When Pb (298 K) is measured, the thermal conductivity is 32 W/(m K).